Measured properties

compound & method & superconducting temperature [K] \\
\hline
YBa2Cu2.95Ni0.05O6.93 (ceramic, annealed 800 C in N2, then reoxygenated) & experiment & 80 \\